Measured properties

formula	unit cell (experimental)
YBa4Cu3O9 (Pm-3)	a = 8.117 Å
CaCO3 (aragonite)	a = 4.962 Å, b = 7.969 Å, c = 5.743 Å
Bi (R-3m, rhombohedral)	a = 4.55 Å, c = 11.862 Å
TaP (NbAs type)	a = 3.319 Å, c = 11.341 Å
RbF (fcc, 298 K)	a = 5.652 Å
TbRhSn (P-62m, Fe2P type)	a = 7.542 Å, c = 3.796 Å
Ni3Sn4 (powder, Ni3Sn4 type)	a = 12.363 Å
Sr9Ca(PO4)6Cl2 (P63/m, chlorapatite, Eu2+-doped phosphor)	a = 9.78 Å, c = 7.117 Å